Laboratory data

## (NH4)3Nb2NBr10 (P4/mnc, for Nb-N)
Experimental results
bond length: 1.85 Å